Values from experiment

Experiment gives Au (Debye fit where cv is half the Dulong-Petit value, calorimetric) a Debye temperature of 170 K.

Experiments find that Ar (solid, calorimetric) has a Debye temperature of 92 K.

Experiment gives Na (average value) a Debye temperature of 160 K.

Experiments find that Li (from specific heat between 1/3 and 2/3 of theta, calorimetric) has a Debye temperature of 430 K.

Experiments find that Sn (tetragonal, calorimetric) has a Debye temperature of 140 K.

Experiment gives FeSi2 (Cmce, β) a Debye temperature of 640 K.

Experiment gives F2 (solid, calorimetric, 0 to 15 K) a Debye temperature of 78 K.

Experiments find that ZnSnAs2 (chalcopyrite, elastic) has a Debye temperature of 270 K.

Experiments find that Ag2Te (Fm-3m, β) has a Debye temperature of 120 K.

Experiments find that Mn (I-43m, α, calorimetric) has a Debye temperature of 385 K.

Experiment gives FeCr2O4 (chromite, elastic) a Debye temperature of 695 K.

Experiments find that MnO (Fm-3m, rock salt, from elastic constants, Hill average, elastic, 280 K) has a Debye temperature of 536.8 K.

Experiment gives CaO a Debye temperature of 543 K.

Experiments find that W (Im-3m, bcc, from specific heat between θ/2 and θ, calorimetric) has a Debye temperature of 315 K.

Experiments find that Kr (Fm-3m, fcc, 30 K) has a Debye temperature of 60 K.

Experiments find that Cs (from low-temperature heat capacity, calorimetric) has a Debye temperature of 38 K.

Experiment gives Sn (high-T fit to heat capacity near half the Debye temperature, calorimetric) a Debye temperature of 160 K.

Experiment gives Al2O3 (R-3c, sapphire) a Debye temperature of 1010 K.

Experiment gives Ba8Si46 (type I clathrate) a Debye temperature of 370 K.

Experiment gives Ba (resistivity) a Debye temperature of 100 K.

Experiments find that NaCl (chosen to fit specific heat at 100-300 K, calorimetric, 100 to 300 K) has a Debye temperature of 275 K.

Experiments find that Gd (fitted where Cv is about half the Dulong-Petit value, calorimetric) has a Debye temperature of 152 K.

Experiment gives Na (fit at T near theta/2, calorimetric) a Debye temperature of 150 K.

Experiment gives Mo (calorimetric) a Debye temperature of 375 K.